Reported measurements

compound	melting point (experimental) [°C]
Sc2O3 (Ia-3)	2430
Tl2S3	310
AgI (α)	558
NiB	1080
Mn1.08Bi (high-temperature phase, incongruent, peritectic)	446
Ir (rounded to nearest 10 C)	2450
Cr2O3 (approximate)	2300
Sm3Ga2S5 (incongruent)	1060
Li2SnS3 (approximate)	750
HgCl2 (HgCl2 type)	276
HReO4	150
HfC	3900
SrSe3 (incongruent)	730
MoB2 (nominal composition, phase is off-stoichiometric)	2250
KCl (sylvite)	770
N2H4(H3PO3)	36